Reported measurements

In the laboratory, CoFe (wairauite) shows a density of 8.2 g/cm³. In the laboratory, Na3P (hexagonal, 298 K) shows a density of 1.74 g/cm³. In the laboratory, Fe5(SO4)6(OH)2(H2O)20 (P-1, copiapite) shows a density of 2.118 g/cm³. In the laboratory, CoP (Pnma, MnP type) shows a density of 6.24 g/cm³. In the laboratory, Tl2GeSe3 (triclinic, X-ray density) shows a density of 6.81 g/cm³. In the laboratory, MnSe (cubic, 288 K) shows a density of 5.55 g/cm³. In the laboratory, Li10SnP2S12 (tetragonal, calculated from X-ray cell, 100 K) shows a density of 2.183 g/cm³. According to lab measurements, HfI4 has a density of 5.5 g/cm³. In the laboratory, Cu (initial density of shock-compression sample) shows a density of 8.93 g/cm³. In the laboratory, Gd (Im-3m, β, bcc, 1538 K) shows a density of 7.8 g/cm³. In the laboratory, CaAl2O4 (298 K) shows a density of 2.981 g/cm³. According to lab measurements, Be3Al2Si6O18 (P6/mcc, beryl, natural mineral) has a density of 2.7 g/cm³. In the laboratory, ZrO2 (tetragonal, high-temperature form, above 2160 F) shows a density of 6.1 g/cm³. According to lab measurements, MgFe0.8Cr1.2O4 (Fd-3m, powder, spinel, X-ray density) has a density of 4.457 g/cm³. In the laboratory, Xe (solid, solid at melting point, 161.4 K) shows a density of 3.399 g/cm³. According to lab measurements, ZrBe13 (given as specific gravity) has a density of 2.72 g/cm³.